Laboratory data

- P (black phosphorus, orthorhombic): unit cell (experimental) a = 3.313 Å, b = 10.473 Å, c = 4.373 Å
- TiNbMoTaW: unit cell (experimental) a = 3.24 Å
- TbIr4B4 (P42/n, NdCo4B4 type): unit cell (experimental) a = 7.557 Å, c = 3.979 Å
- K2S2O8: unit cell (experimental) a = 5.1 Å